Laboratory data

[measured] RbF (Fm-3m, film, NaCl structure, 298 K): zone-centre TO phonon = 158 cm⁻¹
[measured] GaN (E1): zone-centre TO phonon = 560 cm⁻¹
[measured] C (Fd-3m, diamond, TO and LO degenerate): zone-centre TO phonon = 1332.4 cm⁻¹
[measured] GaAs: zone-centre TO phonon = 268.7 cm⁻¹
[measured] CdSe0.5Te0.5 (P63mc, wurtzite, CdSe-like mode, average of A1 and E1, 300 K): zone-centre TO phonon = 171 cm⁻¹
[measured] LiF (1060 K): zone-centre TO phonon = 271 cm⁻¹
[measured] CsF (300 K): zone-centre TO phonon = 126.8 cm⁻¹
[measured] InAs (F-43m, zincblende, 4 K): zone-centre TO phonon = 218 cm⁻¹
[measured] SiC (F-43m, film, zincblende, laser-ablated 108 nm film on Si): zone-centre TO phonon = 799 cm⁻¹
[measured] PbF2 (Fm-3m, fluorite, 298 K): zone-centre TO phonon = 106 cm⁻¹
[measured] RbI (table mostly at 300 K): zone-centre TO phonon = 74.3 cm⁻¹
[measured] ZnS (F-43m, zincblende): zone-centre TO phonon = 278 cm⁻¹
[measured] ZnO (powder, wurtzite, E1, 298 K): zone-centre TO phonon = 413 cm⁻¹
[measured] AlSb: zone-centre TO phonon = 314 cm⁻¹
[measured] BaF2 (Fm-3m, fluorite, 298 K): zone-centre TO phonon = 184 cm⁻¹
[measured] CdSe0.5Te0.5 (P63mc, wurtzite, CdTe-like mode, average of A1 and E1, 300 K): zone-centre TO phonon = 144 cm⁻¹